Measured properties

Measurements on Pd3Pb2Se2 (hexagonal axes) yield a unit cell of c = 14.6 Å.

Measurements on Ba9Ge23O53(OH)4 (P63cm) yield a unit cell of a = 11.678 Å, c = 19.255 Å.

By experiment, one obtains for Nb0.752Al0.248 (Pm-3n, A15, Al content inferred from lattice parameter) a unit cell of a = 5.181 Å.

Measurements on PbCO3 (aragonite) yield a unit cell of a = 5.176 Å, b = 8.485 Å, c = 6.158 Å.

Measurements on MnAl2Si2O6(OH)4 (carpholite) yield a unit cell of a = 13.714 Å, b = 20.079 Å, c = 5.105 Å.

By experiment, one obtains for Cu2ZnGeS4 (orthorhombic) a unit cell of b = 6.474 Å.

By experiment, one obtains for AlAsO4 (trigonal, 293 K) a unit cell of a = 5.032 Å.

Measurements on Fe2.15Mg0.78O4 (powder, maghemite) yield a unit cell of a = 8.352 Å, c = 24.97 Å.